Experimental results

In the laboratory, LiGaO2 (at 589 nm, greatest principal value) shows a refractive index of 1.8.

In the laboratory, NaI (emission peak 415 nm) shows a refractive index of 1.9.

In the laboratory, LiScSi2O6 (at 589 nm, spodumene type, middle principal value) shows a refractive index of 1.7.

In the laboratory, SiH0.04 (amorphous, film, long-wavelength, 2-5 um; glow discharge a-Si:H, 4 at.% H, deposited at 400 C) shows a refractive index of 3.7.